Task: give the experimental result for SiO2 (amorphous, fused quartz, 273 to 1473 K).
Answer: linear thermal expansion coefficient 0.585 10⁻⁶/K

Task: give the experimental result for La5Ge3 (below polymorphic transformation, 393 to 723 K).
Answer: linear thermal expansion coefficient 10.6 10⁻⁶/K

Q: What linear thermal expansion coefficient has been measured for Al2O3 (293 to 373 K)?
A: 7.74 10⁻⁶/K.

Task: give the experimental result for Fe (gamma (fcc), 99.9+% purity, 1189 to 1661 K).
Answer: linear thermal expansion coefficient 23.04 10⁻⁶/K

Q: What linear thermal expansion coefficient has been measured for BaZr0.7Ce0.2Y0.1O3 (oxygen-deficient, dry Ar, cooling 3 K/min, possible partial hydration, 383 to 1023 K)?
A: 8.8 10⁻⁶/K.

Q: What linear thermal expansion coefficient has been measured for Nb (Im-3m, bcc, impure sample, 0.93% Sn and 0.26% Fe, 273 to 373 K)?
A: 7.2 10⁻⁶/K.

Q: What linear thermal expansion coefficient has been measured for Y3Sc2Ga3O12 (Ia-3d, garnet, lightly Cr,Nd-doped)?
A: 8.3 10⁻⁶/K.

Q: What linear thermal expansion coefficient has been measured for Fe3C?
A: 4.6 10⁻⁶/K.

Q: What linear thermal expansion coefficient has been measured for Bi (in the basal plane)?
A: 11 10⁻⁶/K.

Task: give the experimental result for SiC (ceramic, pressureless sintered, 98-99% SiC, <2% porosity, guideline value, 303 to 1773 K).
Answer: linear thermal expansion coefficient 4.9 10⁻⁶/K

Task: give the experimental result for BaTiO3 (ceramic, typical commercial ceramic).
Answer: linear thermal expansion coefficient 10 10⁻⁶/K

Q: What linear thermal expansion coefficient has been measured for InP (300 K)?
A: 4.6 10⁻⁶/K.

Q: What linear thermal expansion coefficient has been measured for Gd (298 K)?
A: 9 10⁻⁶/K.

Q: What linear thermal expansion coefficient has been measured for LiAlSiO4 (ceramic, β-eucryptite, sample Li4, 298 to 873 K)?
A: -5.45 10⁻⁶/K.

Q: What linear thermal expansion coefficient has been measured for Al2O3 (ceramic, alumina, 298 K)?
A: 6.7 10⁻⁶/K.

Task: give the experimental result for Cr (Im-3m, bcc, 293 K).
Answer: linear thermal expansion coefficient 6.12 10⁻⁶/K